composition	highest zone-centre phonon (lab-measured) [cm⁻¹]
InSe (R3m, γ (3R), A1 nonpolar mode)	225
K2TiF6 (P-3m1, A1g mode; LO frequencies not listed)	618
CdS (wurtzite, E1(LO), 77 K)	306.9
AlN (P63mc, wurtzite, E1(LO))	909.6